Reported measurements

[lab-measured] CsH2AsO4 (tetragonal, along a): static permittivity = 58
[lab-measured] Si0.49C0.51 (amorphous, film, hydrogenated (a-SixC1-x:H), plasma CVD film): static permittivity = 6.1
[lab-measured] BeO (along a, 298 K): static permittivity = 6.9
[lab-measured] ZnS (β, cubic, at 1 MHz): static permittivity = 8.9
[lab-measured] Na3AlF6 (bulk value): static permittivity = 6
[lab-measured] Ba3MnTa2O9 (ceramic, perovskite, 11.4 GHz, annealed in N2): static permittivity = 22
[lab-measured] (NH4)2SO4 (deuterated (ND4), along a, 298 K): static permittivity = 9
[lab-measured] AgGaSe2 (along c): static permittivity = 10.48
[lab-measured] NaNbO3 (in the basal plane, 298 K): static permittivity = 76
[lab-measured] Na0.3572Bi0.3572Ba0.0456Ca0.24Ti0.94Ta0.048O3 (ceramic, 298 K): static permittivity = 789
[lab-measured] CaCO3 (at 94 GHz, along b, 298 K): static permittivity = 8.69
[lab-measured] BaTiO3 (tetragonal, constant stress, engineered neutral domains, domain size 14 um, along [111], 298 K): static permittivity = 1962
[lab-measured] Ba3MgTa2O9 (ceramic, complex perovskite, at microwave frequency, reverse microemulsion powder route): static permittivity = 25.2
[lab-measured] BaTiO3 (ceramic, poled, constant stress, along poling axis): static permittivity = 1700
[lab-measured] (Sm0.5Li0.5TiO3)0.3(Sm0.5Na0.5TiO3)0.7 (ceramic, perovskite, at microwave frequency): static permittivity = 95
[lab-measured] BaZn0.2967Ni0.025Ta0.6433Zr0.035O3 (ceramic, perovskite, microwave frequency): static permittivity = 29